Experiment gives Ge38Sb8I8 (type I clathrate) a unit cell of a = 10.87 Å.

Experiment gives Ag2S (α, body-centred cubic anion lattice, 523 K) a unit cell of a = 4.88 Å.

Experiment gives CoP1.5As1.5 (Im-3, polycrystal, skutterudite, hot-pressed, nominal composition, sample 90-95% skutterudite phase) a unit cell of a = 7.962 Å.

Experiments find that Fe3N (trigonal) has a unit cell of a = 4.716 Å, c = 4.394 Å.

Experiment gives Ba2La3F(SiO4)3 (P63/m, apatite) a unit cell of a = 9.876 Å, c = 7.34 Å.

Experiments find that Sr(Sr0.5Os0.5)O3 (perovskite type, tetragonal) has a unit cell of a = 8.32 Å, c = 8.12 Å.

Experiments find that CoGe1.5Te1.5 (skutterudite) has a unit cell of a = 8.727 Å.

Experiment gives PuAl3 (PuAl3 type, hP24) a unit cell of a = 6.1 Å, c = 14.47 Å.